Laboratory data

- C (3R graphite): unit cell (experimental) a = 2.456 Å
- IrAsTe (pyrite-type derivative, 298 K): unit cell (experimental) a = 6.164 Å
- Sm0.5Ca0.5MnO3 (powder, orthorhombic perovskite, 298 K): unit cell (experimental) a = 5.431 Å, b = 7.552 Å, c = 5.378 Å
- ThPbV2O8 (powder, monazite type): unit cell (experimental) a = 6.96 Å, b = 7.25 Å, c = 6.75 Å
- CdCrO4: unit cell (experimental) a = 5.678 Å, b = 8.723 Å, c = 6.926 Å
- SmInAu2 (Im-3m, powder, W type, disordered cubic subcell, annealed at 500 C): unit cell (experimental) a = 3.488 Å
- CaFe2O4: unit cell (experimental) b = 10.67 Å
- Cs2NaCeCl6 (Fm-3m, cubic elpasolite, 300 K): unit cell (experimental) a = 10.946 Å